When N2 (solid, at 1 atm) is measured, the melting point is 63 K.
Researchers measured SnBr4 and found that its melting point is 304 K.